Measured properties

formula, source, linear thermal expansion coefficient [10⁻⁶/K]
"Al2O3 (α (ruby), doped with 0.05 wt% Cr3+, 298 K)", measured, 6
"VOBr (along c, 78 to 300 K)", measured, 5
"Ag (polycrystal, interconnect wire)", measured, 19
(ZrO2)0.9(Sc2O3)0.1 (298 to 1273 K), measured, 12
"TiO2 (P42/mnm, rutile, in the basal plane, 293 to 343 K)", measured, 7.6
"Si (approximate, high-resistivity)", measured, 2.5
Cr (543 to 1003 K), measured, 11
"BeO (ceramic, 99% beryllia)", measured, 9.5
Sr(PO3)2 (amorphous), measured, 12
"C (graphite, approximate, in the basal plane, 273 K)", measured, -1.4
"Al2O3 (ceramic, 99.9% alumina)", measured, 7.4
"Ta (bcc, 298 to 773 K)", measured, 6.5
"Ga (along c, 293 K)", measured, 31
"Yb2O3 (Ia-3, C-type rare earth, approximate common value for several sesquioxides, 298 to 933 K)", measured, 8.1
"SiO2 (amorphous, vitreous silica, mean 0-300 C, glass 7940, 99.9 wt% SiO2, 0.1 wt% H2O, 273 to 573 K)", measured, 0.55
"Ga0.8In1.2Se3 (along a, 300 to 1100 K)", measured, 4.7
"LiTaO3 (above Curie temperature, along a)", measured, 21
Pd3Yb (500 K), measured, 13
"SiC (mirror-blank material, density 3.13 g/cm3)", measured, 2.5
"Si (Fd-3m, diamond, 100 K)", measured, -0.34
Nd (10.02 K), measured, 3.2
CaO (298 to 1473 K), measured, 15
"Cu (wire, 293 K)", measured, 17
Mo (bcc), measured, 5.2
"As (R-3m, A7, in the basal plane)", measured, 3
"CeS1.4 (with 1.5 at% Zr impurity, 293 to 1273 K)", measured, 12
"MnTe (P63/mmc, α, NiAs type, mean over range up to 1291 K, along c)", measured, 34
Cu0.581Ni0.419 (82 to 289 K), measured, 12
"Ba2B10O17 (ceramic, crystallised from pressed glass powder)", measured, 4.8
"Nb (Im-3m, bcc, 99.92% pure, 291 to 673 K)", measured, 7.4
GaN (300 K), measured, 5.1
"HgS (cinnabar, along c)", measured, 22